- Th2S3 (D5_8): unit cell (measured) a = 10.99 Å, b = 3.96 Å, c = 10.85 Å
- CdLi2(PO3)4 (Pnam setting): unit cell (measured) a = 9.495 Å, b = 10.15 Å, c = 9.375 Å
- Ti (hcp, 298 K): unit cell (measured) a = 2.95 Å, c = 4.68 Å
- HoFe0.75Mo0.25O3 (orthorhombic): unit cell (measured) a = 5.324 Å, b = 5.593 Å, c = 7.632 Å